Values from experiment

composition	density (experimental) [g/cm³]
Bi2Se3 (solid at melting point, 979 K)	7.27